Laboratory data

Pt57.5Cu14.7Ni5.3P22.5 (amorphous) | experimental | Poisson's ratio 0.42
U (Cmcm, A20) | experimental | Poisson's ratio 0.25
Si (listed for {111} silicon) | experimental | Poisson's ratio 0.22
Th (298 K) | experimental | Poisson's ratio 0.26
SiC (single crystal or bulk) | experimental | Poisson's ratio 0.24
ZnO (P63mc, polycrystal, zincite, 99% dense, 298 K) | experimental | Poisson's ratio 0.36
SiC (ceramic, dense polycrystalline, ambient pressure) | experimental | Poisson's ratio 0.16
Fe0.9985W0.0015 (minor C, Si, Mn, 0.27% Ni impurities, 298 K) | experimental | Poisson's ratio 0.32
AlN (ceramic, sintered, 4-6 um grains, 1-2% voids) | experimental | Poisson's ratio 0.24
SiC (ceramic, α (mainly 6H), hot-pressed, Al-based sintering aid) | experimental | Poisson's ratio 0.16
Hg2I2 (tetragonal, Hill average of single-crystal elastic constants, 298 K) | experimental | Poisson's ratio 0.37
Gd3Sc2Ga3O12 (Nd-doped) | experimental | Poisson's ratio 0.28
TiN (ceramic, hot isostatically pressed at 180 MPa, about 99.3% dense) | experimental | Poisson's ratio 0.22
Ho (P63/mmc, hcp) | experimental | Poisson's ratio 0.26
Ge (close to -s12/s11, cube-axis value) | experimental | Poisson's ratio 0.28
Pt0.798Ir0.202 (1073 K) | experimental | Poisson's ratio 0.38